Experimental results

composition, source, heat of fusion [kJ/mol]
P (P4 molecular), experimental, 0.6
CsBr, experimental, 24
Ag, experimental, 11.65
Na3AlF6, experimental, 107